Reported measurements

Experiments find that Nd2Co7B3 (P6/mmm, 1b site, for Nd, 2 K) has an ordered moment of 1.1 μB.